Ni5Sb2 (β') | measured | formation enthalpy -153 kJ/mol
Ca2FeAl2Si3O12(OH) (epidote, ordered, 298 K) | measured | formation enthalpy -6460 kJ/mol
NaVO3 (298 K) | measured | formation enthalpy -1147.7 kJ/mol
CdSO4 (298 K) | measured | formation enthalpy -925.9 kJ/mol
BeSeO4 (298.15 K) | measured | formation enthalpy -884.6 kJ/mol
ZnSe (298 K) | measured | formation enthalpy -163 kJ/mol
Mg5Al2Si3O10(OH)8 (clinochlore, 298.15 K) | measured | formation enthalpy -8909.6 kJ/mol
Na3AsO4(H2O)12 (298 K) | measured | formation enthalpy -5080 kJ/mol